Values from experiment

compound, source, Schottky barrier for electrons [eV]
"GaP (n-type, with Ni, 300 K)", measured, 1.27
"GaAs ((111) face, n-type, chemically etched surface, with Sn, 300 K)", measured, 0.65
"GaAs (n-type, NH4OH:H2O2:H2O etched (residual oxide 8-10 A), contact annealed at 350 C, with Al)", measured, 0.88
"Si ((111) face, n-type Si, polycrystalline metal, UHV cleaved, influenced by cleavage steps, with Mg, 80 K)", measured, 0.62
"GaAs ((110) face, n-type, chemically etched surface, with Pb, 300 K)", measured, 0.76
"SiC (P63mc, film, (0001) face, 4H, n-type, as deposited, with Ti)", measured, 1.1
"SiC (P63mc, (000-1) face, 4H, n-type, C face, with Au, 300 K)", measured, 2.1
"SiC (P63mc, film, (000-1) face, 4H, n-type epilayer, off-oriented C face, ideality factor 1.08-1.21, with Au, 298 K)", measured, 1.8
"GaAs ((100) face, n-type, clean surface, with Ag)", measured, 0.9
"GaAs (approximate, after 250 C anneal, with Al)", measured, 0.9
"GaAs (thick diode, with Hg)", measured, 0.72
"Si ((100) face, n-type Si, polycrystalline silicide, with MnSi)", measured, 0.76